Measured properties

In the laboratory, KI (Fm-3m, NaCl structure) shows a melting point of 957 K.
In the laboratory, Re (P63/mmc, hcp) shows a melting point of 3450 K.
According to lab measurements, CoO (Fm-3m, rock-salt) has a melting point of 2083 K.
According to lab measurements, GaSb has a melting point of 973 K.